| composition | size of the conduction band offset [eV], experimental |
|---|---|
| Si (barrier for electron injection into gate oxide, with SiO2, SiO2's edge is higher) | 3.2 |
| In0.52Al0.48As (low temperature, about 0 K, with InP, In0.52Al0.48As's edge is higher, 0 K) | 0.252 |
| CdS (with ZnO) | 0.4 |
| Al2O3 (film, MBE film, with Al0.3Ga0.7N, Al2O3's edge is higher) | 2.1 |
| CuO (powder, derived from valence offset and optical gaps, with CeO2, CuO's edge is higher) | 0.48 |
| InP (with CdS, InP's edge is higher) | 0.56 |
| InAs (with InP, InP's edge is higher) | 0.5 |
| Al2O3 (plasma oxidation of Al, with Al0.3Ga0.7N, Al2O3's edge is higher) | 2.1 |
| ZnO (film, derived from measured valence offset and bandgap difference, with ZnS, ZnS's edge is higher, 298 K) | 2.15 |
| Si3N4 (amorphous, film, approximate, nominal SiN, with GaN, Si3N4's edge is higher) | 2.3 |
| ZnS (with Cu2S) | 1.35 |
| Ge (electron affinity difference from n-n heterojunction barriers, with Si) | 0.16 |